CsI (Pm-3m, CsCl type) by measurement -> density 4.5 g/cm³